formula, source, magnetic anisotropy constant [MJ/m³]
Y3Fe5O12 (295 K), measured, -0.00062
"CoFe2O4 (Fd-3m, spinel, 293 K)", measured, 0.2
Ni0.25Fe2.75O4 (88 K), measured, 0.0143
"Sm2Fe17N2.94 (R-3m, Th2Zn17 type)", measured, 8.4
Mn0.53Mg0.75Co0.023Fe1.71O3.98 (298 K), measured, -0.0028
"Fe2O3 (powder, γ, inverse spinel on a tetragonal superlattice)", measured, -0.00464
"BaCoFe17O27 (P63/mmc, W-type hexaferrite, K1, 77 K)", measured, -0.3
Dy (low temperature), measured, -50
"PrCo4B (K1, 298 K)", measured, -0.12
"Mn3Ga (I4/mmm, film, D0_22, uniaxial Ku, on Pt (001), grown at 350 C, 300 K)", measured, 0.88
"CuFe2O4 (spinel, K1, 77 K)", measured, -0.02
"Co (hexagonal, Ku1, uniaxial, 298 K)", measured, 0.41